Laboratory data

As measured, NdCrO3 (Pnma, Nd sublattice) is found to have a Néel temperature of 10 K.
Co(IO3)2(H2O)2 was studied experimentally, and its Néel temperature equals 0.36 K.
As measured, Ca0.83CuO2 (polycrystal, approximate value) is found to have a Néel temperature of 10 K.
As measured, MnSiO3 (rhodonite) is found to have a Néel temperature of 7 K.